compound	superconducting temperature (measured) [K]
CoZr2 (I4/mcm, C16)	5
Ge2La (distorted orthorhombic)	2.2
CMo0.2Ta0.8 (Fm-3m, B1)	7.5
FeSe (bulk, ambient pressure)	8
TaGe2 (P6222, C40, bulk specimen)	1.93
Os4Al13	5.9
ErRh4B4 (upper critical temperature, reentrant)	8.7
LaBa2Cu3O7 (polycrystal, approximate)	93.5
YBa2Cu3O7 (oxygen content up to 7.0)	93
TlBa2CaCu2O7 (Tl-1212, optimally doped)	105
YBa2Cu3O7 (film, c-axis oriented sputtered film)	90
Bi2Sr2CaCu2O8 (Bi2212, optimally doped, oxygen excess, hole doping p about 0.155)	94